Experimental results

Experiments find that C (diamond, average diamond) has a Knoop hardness of 7000 kgf/mm².
Experiments find that CaCO3 (R-3c, (001) face, calcite) has a Knoop hardness of 177 kgf/mm².
Experiment gives BaF2 a Knoop hardness of 80 kgf/mm².
Experiment gives Al2O3 (R-3c, corundum, 100 g load, typical value) a Knoop hardness of 2100 kgf/mm².
Experiment gives Cu (100 g load, mechanically polished) a Knoop hardness of 27 kgf/mm².
Experiments find that ZnS (beta) has a Knoop hardness of 178 kgf/mm².
Experiments find that Pb (film, electrodeposited, 50 um thick, 25 g load) has a Knoop hardness of 4 kgf/mm².
Experiments find that GaAs (300 K) has a Knoop hardness of 600 kgf/mm².